Experimental results

| compound | unit cell, measured |
|---|---|
| Mg51Zn20 | a = 14.083 Å, b = 14.486 Å, c = 14.025 Å |
| Cu2HgGeS4 (low-temperature tetragonal) | c = 10.55 Å |
| CoGa3 (CoGa3 type, tP16) | a = 6.26 Å, c = 6.48 Å |
| Ag7SiS5Br (cubic) | a = 10.584 Å |
| Ti2.2S4 (P63mc, hexagonal cell) | a = 3.413 Å, c = 11.46 Å |
| Fe (Im-3m, α, 979 K) | a = 2.892 Å |
| Na3.7Sn0.8Sb0.2S3.9Cl0.1 (tetragonal) | a = 13.839 Å, c = 27.59 Å |
| ZnSO4(H2O)7 (orthorhombic) | a = 11.85 Å, b = 12.09 Å, c = 6.83 Å |